OsBe2 is metallic, so its forbidden gap is 0 eV.

SrOs4Sb12 is a metallic conductor, and has no forbidden gap.

YOs3B2 is a metal (E_g = 0 eV).

It takes around 1.2 eV to lift an electron across the forbidden gap of OsP2.